Laboratory data

Na4SnS4 (tetragonal, first modification (from hydrate)) by measurement -> unit cell a = 13.841 Å, c = 27.423 Å
PtBi (NiAs type) by measurement -> unit cell a = 4.315 Å, c = 5.49 Å
TbB6O9(OH)3 (R3c) by measurement -> unit cell a = 8.395 Å, c = 20.709 Å
Ag24As2GeS18 (spryite, low-temperature orthorhombic superstructure, 30 K) by measurement -> unit cell a = 14.866 Å, b = 22.24 Å, c = 10.394 Å
Be0.6Zn0.4O (P63mc, film, wurtzite) by measurement -> unit cell c = 4.79 Å
CO2 (cubic, molecular centres on fcc lattice) by measurement -> unit cell a = 5.56 Å
Cs2Ga6Ge3Te14 (trigonal) by measurement -> unit cell a = 8.248 Å, c = 14.273 Å
Na21Mg(SO4)10Cl3 (I-43m, d'ansite) by measurement -> unit cell a = 15.9 Å
AgFe(P2O7) (powder) by measurement -> unit cell a = 9.566 Å, b = 8.001 Å, c = 7.325 Å
Al71Ni24Fe5 (decagonal quasicrystal, period along tenfold axis, rounded, along c) by measurement -> unit cell c = 4 Å
SiO2 (α-quartz, synthetic) by measurement -> unit cell a = 4.913 Å, c = 5.405 Å
Se (alpha, monoclinic) by measurement -> unit cell a = 9.05 Å, b = 9.07 Å, c = 11.61 Å
Pb4In3Bi7S18 by measurement -> unit cell a = 21.02 Å, b = 4.01 Å, c = 18.9 Å
CaFe3Si2O8(OH) (ilvaite) by measurement -> unit cell a = 8.84 Å, b = 5.87 Å, c = 13.1 Å
Ti5P3 (Mn5Si3 type, P-rich) by measurement -> unit cell a = 7.234 Å, c = 5.09 Å
CoSn2 (tetragonal) by measurement -> unit cell a = 6.361 Å, c = 5.45 Å
BeO (hP4) by measurement -> unit cell a = 2.7 Å
Na5HI2O10(H2O)14 by measurement -> unit cell a = 8.45 Å, b = 8.533 Å, c = 9.066 Å
BP (cubic) by measurement -> unit cell a = 4.53 Å
Ba0.99UO3.20 (powder, cubic perovskite, indexed as simple cubic, several weak non-cubic lines) by measurement -> unit cell a = 4.415 Å
ZnSnAs2 (F-43m, sphalerite, high-temperature, 298 K) by measurement -> unit cell a = 5.851 Å
K5(NH4)Zn4Sn5S17 (tetragonal) by measurement -> unit cell a = 13.814 Å, c = 9.682 Å
MnIn0.6Cr1.4S4 (Fd-3m, spinel) by measurement -> unit cell a = 10.298 Å
Nb3B2 (P4/mbm, U3Si2 type) by measurement -> unit cell a = 6.185 Å, c = 3.281 Å